Measured properties

composition, source, Knoop hardness [kgf/mm²]
"PbTe (Fm-3m, rock salt)", lab-measured, 37
"VB2 (P6/mmm, AlB2 type, 30 g load)", lab-measured, 2080
SiC (25 g load), lab-measured, 2880
KCl (200 g load), lab-measured, 9.3
"Ni (Fm-3m, (110) face, fcc, along [1-10])", lab-measured, 84
BP (100 g load), lab-measured, 3200
"PbF2 (Fm-3m, β)", lab-measured, 200
InSb, lab-measured, 225